Reported measurements

Researchers measured Ca2CrO4(IO3)2 (at 589 nm, dietzeite, greatest principal value) and found that its refractive index is 1.857.
Researchers measured Ge (at 590.4 nm) and found that its refractive index is 5.71.
Researchers measured CdTe (F-43m, at 550 nm, zincblende) and found that its refractive index is 3.106.
When SnO2 (P42/mnm, at 578 nm, cassiterite, along c, 808 K) is measured, the refractive index is 2.1275.
When TiTe3O8 (Ia-3, at 589 nm, winstanleyite) is measured, the refractive index is 2.34.
Researchers measured CsI (at 4300 nm) and found that its refractive index is 1.7425.
Researchers measured BaB2O4 (R3c, at 213.8 nm, β, along c) and found that its refractive index is 1.672.
When SnO2 (film, spray-deposited) is measured, the refractive index is 2.2.
Researchers measured Hg2OCl2 (at 589 nm, greatest principal value) and found that its refractive index is 2.21.
Researchers measured ZnSe (at 1000 nm, 298 K) and found that its refractive index is 2.48.
Researchers measured CsI and found that its refractive index is 1.95.
Researchers measured (NH4)2Cr2O7 (at 589 nm, middle principal value) and found that its refractive index is 1.783.
When GaN (P63mc, wurtzite, near band gap energy, 298 K) is measured, the refractive index is 2.5.
When Tl2Mn(SO4)2(H2O)6 (at 589 nm, greatest principal value) is measured, the refractive index is 1.6084.
When LiIO3 (at 532 nm, in the basal plane, 293 K) is measured, the refractive index is 1.9.
Researchers measured ZnS (mean index, visible light) and found that its refractive index is 2.4.
Researchers measured ThOF2 and found that its refractive index is 1.52.
When K2SnCl6 (at 589 nm, cubic) is measured, the refractive index is 1.657.
When SiO2 (amorphous, at 404.66 nm, 1101 K) is measured, the refractive index is 1.4803.
When AgCl (at 5000 nm) is measured, the refractive index is 2.
Researchers measured ZnS (stated as averaged over solar spectrum) and found that its refractive index is 2.37.
When CsEu(SO4)2(H2O)4 (P21/c, at 435 nm, middle principal value) is measured, the refractive index is 1.55.
Researchers measured BeAlSiO4(OH) (at 589 nm, euclasite, greatest principal value) and found that its refractive index is 1.671.
Researchers measured NH4Cl (solid, extrapolated to infinite wavelength) and found that its refractive index is 1.614.